KCl (Fm-3m) by measurement -> Poisson's ratio 0.29
Si3N4 (P63, β, nu_xy, in the basal plane) by measurement -> Poisson's ratio 0.35
Ge (73 to 420 K) by measurement -> Poisson's ratio 0.279
Zn (polycrystal, rolled) by measurement -> Poisson's ratio 0.249
Zn (hexagonal) by measurement -> Poisson's ratio 0.29
V2AlC (polycrystal) by measurement -> Poisson's ratio 0.2
Si3N4 (ceramic, hot isostatically pressed reaction-bonded) by measurement -> Poisson's ratio 0.27
MgSO4(H2O)7 by measurement -> Poisson's ratio 0.31